## Cs3AsGeSe5 (monoclinic)
Experimental results
density: 4.327 g/cm³

## Mn9As3O11(OH)9(H2O)2 (synadelphite)
Experimental results
density: 3.57 g/cm³

## GaF3 (sample heated in F2 at 630 C)
Experimental results
density: 4.47 g/cm³

## Mg3Al2(SiO4)3 (Ia-3d, garnet, specific gravity)
Experimental results
density: 3.54 g/cm³

## RbYbO2
Experimental results
density: 7.4 g/cm³

## H3PO4(MoO3)12 (anhydrous, relative density)
Experimental results
density: 3.15 g/cm³

## NpCl4
Experimental results
density: 4.92 g/cm³

## Mg (hexagonal, 160 K)
Experimental results
density: 1.7655 g/cm³